composition	bulk plasmon energy (experimental) [eV]
Al2O3 (film, plasmon-dominated loss, oxide grown on Al)	24